Experimental results

LaTiO3 (Pnma, perovskite, for Ti) by measurement -> ordered moment 0.57 μB
CeRh2Si2 (for Ce, along c) by measurement -> ordered moment 1.5 μB